Task: give the experimental result for Tb.
Answer: melting point 1636 K

Task: give the experimental result for ZrC.
Answer: melting point 3810 K

Task: give the experimental result for LiAlO2 (P41212, γ).
Answer: melting point 1973 K

Task: give the experimental result for GeTe (Fm-3m, β (NaCl type), congruent).
Answer: melting point 997 K

Task: give the experimental result for CdSiO3.
Answer: melting point 1514 K

Task: give the experimental result for MgTiO3 (hexagonal).
Answer: melting point 1905 K

Q: What melting point has been measured for HfB2 (hexagonal)?
A: 3522 K.

Q: What melting point has been measured for V3Si (Pm-3n, A15)?
A: 2198 K.

Q: What melting point has been measured for Ti?
A: 1944 K.

Q: What melting point has been measured for S (orthorhombic)?
A: 387 K.

Q: What melting point has been measured for GaSb?
A: 976 K.

Q: What melting point has been measured for KBr (cubic)?
A: 1007 K.

Q: What melting point has been measured for PbI2?
A: 685 K.

Q: What melting point has been measured for TlI (cubic)?
A: 715 K.

Q: What melting point has been measured for PbI2 (trigonal)?
A: 675 K.

Task: give the experimental result for SF6 (above the listed 1 atm boiling (sublimation) temperature).
Answer: melting point 222.5 K

Q: What melting point has been measured for CdGa2Se4 (I-4, melting or solidus temperature)?
A: 1250 K.

Q: What melting point has been measured for Ag (fcc)?
A: 1235 K.

Q: What melting point has been measured for TiB2?
A: 3473 K.

Task: give the experimental result for Al3Zr.
Answer: melting point 1850 K

Q: What melting point has been measured for NaTaO3?
A: 2083 K.

Q: What melting point has been measured for ScF3 (hexagonal)?
A: 1825 K.

Q: What melting point has been measured for In2Se3 (α)?
A: 1163 K.

Q: What melting point has been measured for TlCl (Pm-3m, CsCl type)?
A: 702 K.